Values from experiment

## TiNiSn (F-43m, powder, AgAsMg type)
Measured results
unit cell: a = 5.941 Å

## CuGa0.5In0.5SSe (F-43m, film, sphalerite, cubic sphalerite subcell, spray pyrolysis)
Measured results
unit cell: a = 5.68 Å

## Se (hP3)
Measured results
unit cell: a = 4.36 Å

## Gd2Mo3O12 (powder, monoclinic)
Measured results
unit cell: a = 7.543 Å, b = 11.439 Å, c = 11.472 Å

## Sn (bct, not marked as room temperature, probably low temperature)
Measured results
unit cell: a = 5.8 Å, c = 3.15 Å

## TiAl3 (I4/mmm, D0_22, larger face-centred tetragonal cell)
Measured results
unit cell: a = 5.436 Å

## CdGa3SmS7 (tetragonal)
Measured results
unit cell: a = 9.53 Å, c = 6.14 Å

## Ca5(PO4)3OH (powder, apatite, precipitated, may contain lattice water)
Measured results
unit cell: a = 9.438 Å, c = 6.885 Å